Values from experiment

formula, source, melting point [°C]
MnSiO3, experimental, 1323